Values from experiment

composition, source, density [g/cm³]
BN (r-BN), measured, 2.29
"Ni0.962W0.038 (polycrystal, 293 K)", measured, 9.4